Measured properties

formula & method & thermal conductivity [W/(m K)] \\
\hline
Y3Al5O12 (Nd-doped laser crystal) & experiment & 10 \\
Tl (superconducting state, typical, depends on purity, 0.6 K) & experiment & 120 \\
SrTiO3 (along [100], 300 K) & experiment & 12 \\
Ti4AlN2.9 (lattice part, 300 K) & experiment & 9 \\
Na2SO4(H2O)10 & experiment & 0.55 \\
Mg (hexagonal, 273 to 373 K) & experiment & 143 \\
LaMgAl11O19 (hexaaluminate, 1273 K) & experiment & 1.7 \\
GdCa4O(BO3)3 (along X (dielectric axis), 293 K) & experiment & 2.5 \\